Measured properties

Researchers measured K0.8Na0.2NbO3 (orthorhombic, [001]c-poled multidomain, c11E mode, along [100]) and found that its longitudinal speed of sound is 7860 m/s. Researchers measured SnS and found that its longitudinal speed of sound is 3715 m/s. When Cu0.7Zn0.3 (brass, 70 Cu 30 Zn) is measured, the longitudinal speed of sound is 4700 m/s. Researchers measured AgBiS2 (Fm-3m, cation-disordered rock salt cubic) and found that its longitudinal speed of sound is 3047 m/s. When LiNbO3 (quasi-longitudinal, piezoelectric thickness mode, along Y+36° cut normal) is measured, the longitudinal speed of sound is 7340 m/s. When Al2O3 (ceramic) is measured, the longitudinal speed of sound is 10822 m/s. Researchers measured SiC (ceramic, sintered, high density plate) and found that its longitudinal speed of sound is 11400 m/s. Researchers measured GaAs (along [110]) and found that its longitudinal speed of sound is 5242 m/s. Researchers measured NaCl (rock salt, natural rock salt sample, 423 K) and found that its longitudinal speed of sound is 4450 m/s. Researchers measured InAs0.91Sb0.09 (F-43m, zinc-blende, from longitudinal threshold on (100) surface, along [011], 298 K) and found that its longitudinal speed of sound is 4179 m/s. When Pt (along [110]) is measured, the longitudinal speed of sound is 4189 m/s. When CaSO4(H2O)2 (C2/c, gypsum, average velocity for the mineral) is measured, the longitudinal speed of sound is 5200 m/s. Researchers measured ZnO (hexagonal, point group 6mm, extensional mode) and found that its longitudinal speed of sound is 6400 m/s. Researchers measured Cu (polycrystal, wrought copper) and found that its longitudinal speed of sound is 4700 m/s. Researchers measured WC (ceramic, hot-pressed armor-grade) and found that its longitudinal speed of sound is 7060 m/s. When Er (P63/mmc, hcp, 293 K) is measured, the longitudinal speed of sound is 3080 m/s. Researchers measured Zn4Si2O7(OH)2(H2O) (hemimorphite, near b-c plane; along = direction cosines, along [0.015,-0.713,0.701], 298 K) and found that its longitudinal speed of sound is 5527 m/s. When Au (Fm-3m, fcc, 293 K) is measured, the longitudinal speed of sound is 3281 m/s. Researchers measured Tb (P63/mmc, hcp) and found that its longitudinal speed of sound is 2920 m/s. Researchers measured CdS (Z cut, along c) and found that its longitudinal speed of sound is 4460 m/s. When Al2O3 (sapphire, along a) is measured, the longitudinal speed of sound is 11180 m/s. When Zn4Si2O7(OH)2(H2O) (hemimorphite, near a-b plane; along = direction cosines, along [-0.886,0.464,0.025], 298 K) is measured, the longitudinal speed of sound is 5534 m/s. When Pb(Mg0.3333Nb0.6667)0.7Ti0.3O3 (ceramic, after DC poling) is measured, the longitudinal speed of sound is 4466 m/s. When Pb (rolled, 298 K) is measured, the longitudinal speed of sound is 1960 m/s. When Ti (293 K) is measured, the longitudinal speed of sound is 6260 m/s. Researchers measured BaAg2SnSe4 (I222) and found that its longitudinal speed of sound is 2736 m/s. Researchers measured AlN (piezoelectric thickness mode, along c) and found that its longitudinal speed of sound is 10400 m/s. When Al (from measured elastic properties) is measured, the longitudinal speed of sound is 6260 m/s. Researchers measured (SnS)1.2(TiS2)2 (polycrystal, textured polycrystal, in the basal plane) and found that its longitudinal speed of sound is 4111 m/s. When AlN (film, c-axis-oriented polycrystalline film, SiO2 membrane layer removed, along c) is measured, the longitudinal speed of sound is 11400 m/s. Researchers measured SiC (ceramic, sintered) and found that its longitudinal speed of sound is 12000 m/s. Researchers measured Ti (P63/mmc, hcp) and found that its longitudinal speed of sound is 6260 m/s.